Measured properties

By experiment, one obtains for U a heat of fusion of 8.326 kJ/mol.
Measurements on YCl3 yield a heat of fusion of 31.4 kJ/mol.